When Mg2SiO4 (Pnma, forsterite, Mg(2)-O(3) bond, shorter pair, for Mg-O, 1323 K) is measured, the bond length is 2.091 Å.

When CaCO3 (Pnma, aragonite, shortest of nine Ca-O distances, for Ca-O) is measured, the bond length is 2.411 Å.

Researchers measured Al2O3 (R-3c, corundum, mean over AlO6 octahedron, for Al-O) and found that its bond length is 1.91 Å.

When MgFe(SO4)2(OH)(H2O)7 (botryogen, mean over S(1)O4 tetrahedron, for S-O) is measured, the bond length is 1.471 Å.

Researchers measured Cu(NH3)2Br2 (for Cu-Br) and found that its bond length is 2.88 Å.

Researchers measured SbOPO4 (C2/c, for P-O) and found that its bond length is 1.52 Å.

Researchers measured Na7H4Mn(IO6)3(H2O)17 (Pbcn, mean distance, for Mn-O) and found that its bond length is 1.9 Å.

Researchers measured Ti3Pt (Pm-3n, A15, for Ti-Ti) and found that its bond length is 2.52 Å.

When NbO2 (I41/a, low-temperature tetragonal (distorted rutile), Nb(1)-O(2'), for Nb-O) is measured, the bond length is 2.18 Å.

Researchers measured Pb(PO3)2 (P21/c, polymetaphosphate, mean over 8-coordinate Pb site, for Pb-O) and found that its bond length is 2.64 Å.

When Co2SiO4 (Pnma, α (olivine), average metal-oxygen distance, for Co-O) is measured, the bond length is 2.121 Å.

When URe2 (low-temperature orthorhombic, oC24, for Re-Re) is measured, the bond length is 2.61 Å.